Q: What magnetic order has been measured for Ni5Zr (F-43m, AuBe5 type, weak ferromagnet)?
A: ferromagnetic.

Task: give the experimental result for NH4Fe2F6 (orthogonal sublattices).
Answer: magnetic order antiferromagnetic

Q: What magnetic order has been measured for UPd2Al3 (large moment, coexists with superconductivity)?
A: antiferromagnetic.

Q: What magnetic order has been measured for LaCrO3 (G-type)?
A: antiferromagnetic.